Reported measurements

compound, source, defect level above the valence band [eV]
"Ge (acceptor, 0/-, substitutional, probably lowered by electric field, for Au)", experimental, 0.135
"Si (double acceptor, second ionization, for Zn)", experimental, 0.55